Laboratory data

According to lab measurements, (VO)2(P2O7) (monoclinic) has a unit cell of a = 7.728 Å, b = 16.588 Å, c = 9.58 Å. According to lab measurements, Mg3Si4O10(OH)2 (talc) has a unit cell of a = 5.293 Å, b = 9.179 Å, c = 9.496 Å. According to lab measurements, KNbS2 (P63/mmc) has a unit cell of a = 3.345 Å, c = 16.22 Å. In the laboratory, NiSe (β, NiAs type) shows a unit cell of a = 3.661 Å, c = 5.356 Å. In the laboratory, NH4I (Fm-3m, NaCl type, 293 K) shows a unit cell of a = 7.2 Å. In the laboratory, Ca(Ho0.5Ta0.5)O3 (monoclinic) shows a unit cell of a = 4.03 Å, b = 4.02 Å, c = 4.03 Å. In the laboratory, Co2P (PbCl2 type) shows a unit cell of a = 6.608 Å, b = 5.646 Å, c = 3.513 Å. In the laboratory, Ce0.8Sm0.2O1.9 (Fm-3m, powder, fluorite) shows a unit cell of a = 5.433 Å. In the laboratory, Cu7S4 (anilite) shows a unit cell of a = 7.89 Å, b = 7.84 Å, c = 11.01 Å. In the laboratory, Pb2Cu(CrO4)(PO4)(OH) (vauquelinite) shows a unit cell of a = 13.68 Å, b = 5.83 Å, c = 9.53 Å. In the laboratory, BaNbO3 (Pm-3m, powder, perovskite, second of two samples) shows a unit cell of a = 4.093 Å. In the laboratory, CaLu2S4 (Yb3S4 type) shows a unit cell of a = 12.82 Å, b = 12.95 Å, c = 3.83 Å. In the laboratory, Cs2NaLaBr6 (tetragonal elpasolite) shows a unit cell of a = 11.519 Å, c = 11.585 Å. According to lab measurements, Fe2Mo3O8 (P63mc, kamiokite) has a unit cell of a = 5.781 Å, c = 10.06 Å. According to lab measurements, Y3MnB7 (298 K) has a unit cell of a = 3.464 Å, b = 15.696 Å, c = 9.313 Å. In the laboratory, CaBr2 (CaCl2 type (C35)) shows a unit cell of a = 6.55 Å, b = 6.88 Å, c = 4.34 Å.